formula & method & Vickers hardness [kgf/mm²] \\
\hline
Nb (Im-3m, bcc, 1073 K) & experiment & 65 \\
RuS2 (Pa-3, laurite (pyrite type), natural mineral, 25 g load) & experiment & 2870 \\
Ti5Si3 (hexagonal, HV 1) & experiment & 968 \\
Mg (polycrystal, microhardness, made by disintegrated melt deposition, 298 K) & experiment & 40 \\
Ca & experiment & 13 \\
Pt0.865Co0.135 (annealed, composition converted from wt%) & experiment & 135 \\
TiB2 & experiment & 3450 \\
Pb (typical value, >99.99% Pb) & experiment & 4 \\